Experiments find that P (solid P4) has a standard entropy of 41.09 J/(mol K).
Experiment gives LaI3 (298 K) a standard entropy of 214.6 J/(mol K).